Laboratory data

[experimental] Co2CuS4 (carrollite): density = 4.85 g/cm³
[experimental] (NH4)4(UO2)(CO3)3: density = 2.77 g/cm³